Reported measurements

Al (chemical diffusion, 0.022 at.% Be, for Be, 773 to 908 K) | lab-measured | activation energy of diffusion 40 kcal/mol
Ti (polycrystal, β, for Zr, 1193 to 1773 K) | lab-measured | activation energy of diffusion 35 kcal/mol